Reported measurements

By experiment, one obtains for Ag (Fm-3m, fcc, 800 K) an elastic constant C12 of 84 GPa. Measurements on CaAl2Si2O8 (anorthite, 298 K) yield an elastic constant C12 of 66 GPa. By experiment, one obtains for ZnS (300 K) an elastic constant C12 of 63 GPa. Measurements on AlSb (300 K) yield an elastic constant C12 of 44 GPa.